Laboratory data

## Ba2NaNb5O15 (orthorhombic 2mm)
Lab-measured results
piezoelectric coefficient e31: -0.4 C/m²

## ZnO (film, effective thin-film e31,f; sputtered single-crystal film on Si)
Lab-measured results
piezoelectric coefficient e31: -1 C/m²